When NdNi0.67Si1.33 (P6/mmm, AlB2 type) is measured, the Curie-Weiss temperature is 12 K.

When Fe0.830Al0.170 (Curie-Weiss fit between 1350 and 1500 K) is measured, the Curie-Weiss temperature is 1060 K.

Researchers measured YbB66 and found that its Curie-Weiss temperature is -30 K.

Researchers measured Co2MnSn (Fm-3m, L2_1 Heusler) and found that its Curie-Weiss temperature is 856 K.

Researchers measured Pd2MnIn (B2/L2_1, quenched) and found that its Curie-Weiss temperature is 50 K.

When YbAlB4 (α, low-temperature Curie-Weiss fit, 6-15 K, 0.1 T, along c) is measured, the Curie-Weiss temperature is -29 K.

When TmFe2Ge2 is measured, the Curie-Weiss temperature is -0.8 K.

Researchers measured MnCr2S4 (Fd-3m, spinel, Curie-Weiss fit above about 350 K) and found that its Curie-Weiss temperature is -12 K.

When Cr3S4 (C2/m) is measured, the Curie-Weiss temperature is -547 K.

Researchers measured Eu (Im-3m, bcc, polycrystal or average) and found that its Curie-Weiss temperature is 100 K.

Researchers measured MnSe (Fm-3m, NaCl type) and found that its Curie-Weiss temperature is -361 K.

Researchers measured KFe3(SO4)2(OH)6 (R-3m, jarosite) and found that its Curie-Weiss temperature is -800 K.